[experimental] Li0.5Nd0.5TiO3 (ceramic, perovskite, at microwave frequency): static permittivity = 75.4
[experimental] Ge (diamond cubic): static permittivity = 15.8
[experimental] SbCl3 (291 K): static permittivity = 5.4
[experimental] KTa0.65Nb0.35O3 (film, undoped thin film): static permittivity = 320
[experimental] BaLa4Ti4O15 (ceramic, at microwave frequency): static permittivity = 44.4
[experimental] NaCl (at about 500 Hz): static permittivity = 6.12
[experimental] (NH4)HSO4 (small-signal, along c, 298 K): static permittivity = 16
[experimental] Mg3(VO4)2 (Cmce, ceramic, orthorhombic, microwave frequency, sintered at 1050 C): static permittivity = 9.1